Experiment gives CeCu2Si2 (tetragonal) a superconducting temperature of 0.7 K.